When ZnTe (F-43m, zinc-blende, direct, optical absorption, 298 K) is measured, the band gap is 2.27 eV.
Researchers measured SiC (P63mc, 8H, 4.2 K) and found that its band gap is 2.8 eV.
When GaP (indirect, extrapolated to 0 K, wavelength modulation transmission, 0 K) is measured, the band gap is 2.35 eV.
When Xe (solid) is measured, the band gap is 9.3 eV.
When Mg0.46Zn0.54O (film, RF-sputtered film) is measured, the band gap is 4.2 eV.
Researchers measured Dy2Sn3Se9 and found that its band gap is 1.12 eV.
When Si (indirect, approximate value) is measured, the band gap is 1.2 eV.
When CdS (direct, 0 K) is measured, the band gap is 2.58 eV.